When SiO2 (coesite, 298 K) is measured, the unit cell is a = 7.17 Å.